Si (film, n-type, donors 6.60e16 cm-3, MBE, in-plane, 295 K) was studied experimentally, and its electron mobility equals 830 cm²/(V s).